Reported measurements

composition, source, thermal conductivity [W/(m K)]
Na (solid at the melting point), lab-measured, 120
"Al2O3 (ceramic, alpha, 1073 K)", lab-measured, 7
"Al2O3 (R-3c, ruby, lightly Cr-doped, along c)", lab-measured, 35
"Ni (polycrystal, >99% pure, annealed, 298 K)", lab-measured, 80
"W (commercially pure, 293 K)", lab-measured, 167
"PbS (2e+18 carriers per cm³, p-type, 77 K)", lab-measured, 8
"TiO2 (rutile, along c, 422 K)", lab-measured, 7.62
"Al2O3 (ceramic, substrate ceramic)", lab-measured, 25
Al (solid near melting point), lab-measured, 213
Al, lab-measured, 230.3
Mo (293 K), lab-measured, 152
"KNO3 (polycrystal, pressed at 8,000 atm, 83 K)", lab-measured, 1.7
Al (873 K), lab-measured, 225
"Ag (Fm-3m, fcc)", lab-measured, 431
"MoSi2 (ceramic, 293 K)", lab-measured, 49
Ag (99.99 wt% min purity), lab-measured, 425
"Al2O3 (highest-purity specimen, 300 K)", lab-measured, 36
CaF2 (83 K), lab-measured, 38.9
"NH4H2PO4 (along c, 298 K)", lab-measured, 0.7
"In2O3 (cubic, 1073 K)", lab-measured, 2.89
"ZrP2O7 (ceramic, about 96% dense, pressureless sintered, 1473 K)", lab-measured, 0.75
LiSrAlF6 (Ce- or Cr-doped laser crystal), lab-measured, 3.1
"Tb (polycrystal, 273.2 K)", lab-measured, 10.5
"BeO (ceramic, 99.5% pure substrate, density 2.88 g/cm3, 573 K)", lab-measured, 121
"Pb0.96Cd0.04Se (polycrystal, lattice part, n-type, 1% Sb doped, 873 K)", lab-measured, 0.48
UO2 (2273 K), lab-measured, 2.39
"Pu (polycrystal, 200 K)", lab-measured, 5
Sb (196 K), lab-measured, 26.3
InAs (1000 K), lab-measured, 7.7
"BeO (ceramic, 99.5% sintered)", lab-measured, 280
(Cr0.75V0.25)2AlC, lab-measured, 15
"NaCl (polycrystal, rock salt, rock salt pressed at 8,000 atm, 273 K)", lab-measured, 6.3